Measured properties

In the laboratory, (NH4)2In2Ge2Se8 shows a monoclinic angle β of 95.214 °.
According to lab measurements, As2S3 (monoclinic) has a monoclinic angle β of 90.7 °.
In the laboratory, ErRh3B2 (ErIr3B2 type) shows a monoclinic angle β of 90.9 °.
According to lab measurements, Ca2Al4Si4O15(OH)2(H2O)4 (partheite) has a monoclinic angle β of 91.47 °.